| composition | static permittivity, lab-measured |
|---|---|
| CaZr0.987Ti0.013O3 (ceramic, at 1.6 kHz, 293 K) | 33 |
| BaTiO3 (ceramic, tetragonal perovskite, poled, clamped (constant strain), perpendicular to poling axis) | 1120 |
| BaTiO3 (ceramic, poled, along poling axis, constant strain (clamped)) | 1260 |
| NaCl (static) | 5.8 |
| Nd0.5Li0.5TiO3 (ceramic, microwave frequency) | 80 |
| Ca0.65La0.35Ti0.65Al0.35O3 (Pnma, ceramic, orthorhombic perovskite, at microwave frequencies, sintered at 1350 °C) | 44 |
| Al2O3 (alumina microwave substrate) | 10 |
| Y2O3 | 15 |
| MgAl2O4 (Fd-3m, ceramic, spinel, at 100 kHz) | 7.2 |
| PbIn0.14Mg0.1333Nb0.4067Ti0.32O3 (ceramic, <001> textured 97%, contains 5% BaTiO3 templates, along [001]) | 2400 |
| SiO2 (quartz, SAW substrate) | 4.5 |
| Ba3Sr2Nb4O15 (ceramic, at microwave frequencies) | 50 |
| Ca0.99Mg0.01SiO3 (ceramic, microwave frequency) | 6.5 |
| Nd2BaZn0.25Cu0.75O5 (ceramic, microwave frequency (GHz)) | 18 |
| KTaO3 (cubic, 450 K) | 173 |
| ZnO (along 30° rotated Y) | 8.6 |
| K0.43Na0.57NbO3 (ceramic, with KCN sintering additive, ceramic about 95% dense) | 294 |
| Pb(Zr0.53Ti0.47)O3 (ceramic, eps33 at constant stress, poled ceramic, 298 K) | 544 |